Values from experiment

Experiment gives MnAl6 (orthorhombic) a unit cell of a = 6.5 Å, b = 7.55 Å, c = 8.87 Å.

Experiments find that Fe8N (α'' (tetragonal)) has a unit cell of a = 5.72 Å, c = 6.29 Å.

Experiments find that Ti (Im-3m, β (bcc), high-temperature phase, above 882 C) has a unit cell of a = 3.31 Å.

Experiment gives Pr2Bi2Ti3O12 a unit cell of a = 5.38 Å, b = 5.38 Å, c = 32.8 Å.

Experiment gives LaFeO3 (perovskite, cubic or pseudocubic perovskite cell) a unit cell of a = 3.92 Å.

Experiments find that BrF4Sb2F11 (monoclinic) has a unit cell of a = 14.19 Å, b = 14.5 Å, c = 5.27 Å.

Experiment gives Ba0.9Sr0.1TiO3 (P4mm, powder, tetragonal, nanocrystalline, calcined at 800 C, 298 K) a unit cell of a = 4 Å, c = 4.02 Å.

Experiments find that La0.85Ba0.15MnO3 (R-3c, powder, rhombohedral perovskite) has a unit cell of a = 5.56 Å, c = 13.46 Å.